Measured properties

NaI (298 K) | measured | heat capacity 54.3 J/(mol K)
SiO2 (amorphous, vitreous, 298 K) | measured | heat capacity 44.4 J/(mol K)
PbSO4 (318 K) | measured | heat capacity 106 J/(mol K)
MgSiO3 (ilmenite, 298 K) | measured | heat capacity 75.1 J/(mol K)
Na3PO4 (298 K) | measured | heat capacity 153 J/(mol K)
ZnSe (294 K) | measured | heat capacity 47.6 J/(mol K)
GeO2 (hexagonal) | measured | heat capacity 52.1 J/(mol K)
CuCl (α, 298.15 K) | measured | heat capacity 52.528 J/(mol K)
La (c.p.h., 298.15 K) | measured | heat capacity 26.2 J/(mol K)
NaI (298.15 K) | measured | heat capacity 54.31 J/(mol K)
CaSO4(H2O)2 (273 K) | measured | heat capacity 190.9 J/(mol K)
WO3 (298 K) | measured | heat capacity 73.9 J/(mol K)